## GaN (F-43m, film, zincblende, direct, low temperature, grown on MgO, optical spectra)
Measured results
band gap: 3.3 eV